In the laboratory, Mg (atomisation enthalpy at 25 C, 298 K) shows a cohesive energy of 147.1 kJ/mol.
In the laboratory, As (standard enthalpy of atomisation, 298 K) shows a cohesive energy of 302 kJ/mol.